Reported measurements

Measurements on URu2Si2 (below 17.5 K hidden-order transition; possibly not intrinsic, small antiferromagnetic volume fraction, for U) yield an ordered moment of 0.03 μB.

By experiment, one obtains for ErCrO3 (Pnma, for Cr, 4.2 K) an ordered moment of 2.9 μB.

Measurements on MnAu4 (for Mn) yield an ordered moment of 4.2 μB.

Measurements on NpP (NaCl type, smaller of two moments in 3+3- structure, for Np) yield an ordered moment of 1.8 μB.